Zr (purity at least 99.9%, 2 K) | lab-measured | thermal conductivity 0.223 W/(cm K)
C (Fd-3m, film, diamond, CVD, Raman line FWHM 4.6 cm-1) | lab-measured | thermal conductivity 11.3 W/(cm K)
BN (F-43m, ceramic, zincblende, sintered powder compact, highest reported, natural isotope abundance, 298 K) | lab-measured | thermal conductivity 1.8 W/(cm K)
InSb (F-43m, zincblende, 298 K) | lab-measured | thermal conductivity 0.2 W/(cm K)
SiC (P63mc, 1.5e+18 carriers per cm³, 6H, n-type, along c, 373 K) | lab-measured | thermal conductivity 2.3 W/(cm K)
Al2O3 (ceramic, alumina substrate, 77 K) | lab-measured | thermal conductivity 1.5 W/(cm K)
Cu (99.95% pure, 4 K) | lab-measured | thermal conductivity 3.2 W/(cm K)
GaAs (F-43m, zincblende, 298 K) | lab-measured | thermal conductivity 0.55 W/(cm K)